Ge0.94Mn0.06Te (polycrystal, 1.8e+21 carriers per cm³, rhombohedral, 298 K) | measured | hole mobility 12.25 cm²/(V s)
InAs (cubic, 300 K) | measured | hole mobility 460 cm²/(V s)
MoS2 (approximate typical bulk value, carrier density 1e16-1e17 cm-3, Hall, 298 K) | measured | hole mobility 100 cm²/(V s)
C (Fd-3m, film, 3.1e+14 carriers per cm³, diamond, B-doped, homoepitaxial layer, 298 K) | measured | hole mobility 427 cm²/(V s)
Mg2Si (lightly doped, 300 K) | measured | hole mobility 65 cm²/(V s)
SiC (F-43m, 3C (zincblende), 298 K) | measured | hole mobility 70 cm²/(V s)
InP (F-43m, zincblende, carrier density below 1e15 cm-3, 300 K) | measured | hole mobility 180 cm²/(V s)
InP (listed as light-hole mobility, 298 K) | measured | hole mobility 150 cm²/(V s)